Measured properties

Ge (purest available material, drift, 300 K) | lab-measured | hole mobility 1800 cm²/(V s)
Al0.48In0.52As (300 K) | lab-measured | hole mobility 180 cm²/(V s)
Cu1.8S (film, 2.8e+21 carriers per cm³) | lab-measured | hole mobility 0.51 cm²/(V s)
GaAs (2.8e+18 carriers per cm³, p-type, Zn-doped, before irradiation) | lab-measured | hole mobility 117 cm²/(V s)